Reported measurements

- NaCl (mean over range, 194 to 273 K): volume thermal expansion coefficient (experimental) 110 10⁻⁶/K
- AlBr3 (81 to 195 K): volume thermal expansion coefficient (experimental) 150 10⁻⁶/K
- TiO2 (P42/mnm, rutile, 313 K): volume thermal expansion coefficient (experimental) 23.47 10⁻⁶/K
- PbS: volume thermal expansion coefficient (experimental) 60 10⁻⁶/K